[measured] Na0.5Bi0.5TiO3 (ceramic, direct-gap Tauc extrapolation, UV-visible Tauc plot): optical gap = 3.03 eV
[measured] PdO (diffuse reflectance, 298 K): optical gap = 0.6 eV